Task: give the experimental result for NbF5 (298 K).
Answer: standard entropy 160.25 J/(mol K)

Q: What standard entropy has been measured for FeO(OH) (goethite, 298 K)?
A: 60.3 J/(mol K).